Laboratory data

Experiments find that TbFe0.8Mn1.2 (Fd-3m, powder, C15 (MgCu2 type), 4.2 K) has a saturation moment per atom of 2.1 μB.

Experiments find that Nd6Mn23 has a saturation moment per atom of 0.33 μB.

Experiments find that Pr0.39Ho0.61Co2 (4.2 K) has a saturation moment per atom of 1.1 μB.

Experiments find that CdCr2S4 (Fd-3m, spinel) has a saturation moment per atom of 0.86 μB.

Experiment gives EuS (Fm-3m, NaCl type, low temperature) a saturation moment per atom of 3.5 μB.

Experiment gives TmFe4B (in 1 T, 5 K) a saturation moment per atom of 0.12 μB.

Experiment gives GdCo4Al (4.2 K) a saturation moment per atom of 0.36 μB.

Experiment gives Mn3ZnC (perovskite, printed per Mn atom) a saturation moment per atom of 0.95 μB.

Experiment gives NdCo12B6 (R-3m, at 2 T, 4 K) a saturation moment per atom of 0.43 μB.

Experiments find that Co2TiAl (Fm-3m, L2_1 Heusler) has a saturation moment per atom of 0.18 μB.

Experiment gives La0.79Ca0.21MnO3 (specimen with more doped holes, at 35 kOe, 5 K) a saturation moment per atom of 0.74 μB.

Experiment gives NdCo7.2Mn4.8 (I4/mmm, ThMn12 type, spontaneous magnetization, 4.2 K) a saturation moment per atom of 0.4 μB.

Experiment gives Y3Fe5O12 (Ia-3d, garnet, 0 K) a saturation moment per atom of 0.25 μB.

Experiments find that Mn3Ga (I4/mmm, D022) has a saturation moment per atom of 0.26 μB.

Experiments find that Co2FeSi (5 K) has a saturation moment per atom of 1.5 μB.

Experiment gives GdRu2 (P63/mmc, MgZn2 type, 0 K) a saturation moment per atom of 2.1 μB.

Experiments find that Mg1.04Fe1.94V0.02O4 (Fd-3m, ceramic, spinel, quenched from 900 C, 0 K) has a saturation moment per atom of 0.3 μB.

Experiment gives Tb3Fe5O12 (garnet, spontaneous magnetisation at T, ferrimagnet, along [111], 160 K) a saturation moment per atom of 0.12 μB.

Experiment gives Gd0.25Co0.75 (amorphous) a saturation moment per atom of 0.6 μB.